Values from experiment

According to lab measurements, Fe0.722Mn0.034Al0.244 (disordered, disordered alloy, for Fe) has an ordered moment of 2 μB. In the laboratory, LaTiO3 (Pnma, orthorhombic distorted perovskite, for Ti) shows an ordered moment of 0.45 μB. In the laboratory, YBa2Cu2.64Fe0.36O6.4 (saturation, M1 site (Cu1 chains), site average with Fe, for Cu) shows an ordered moment of 0.26 μB. According to lab measurements, NdMn2Ge1.6Si0.4 (powder, total moment, antiferromagnetic state, for Mn, 405 K) has an ordered moment of 1 μB.